Measured properties

formula, source, diffusion prefactor D0 [cm²/s]
"Cr0.047Ni0.953 (polycrystal, for Cr, 1223 to 1473 K)", experimental, 6.37
"ZnS (for S, 973 to 1163 K)", experimental, 29000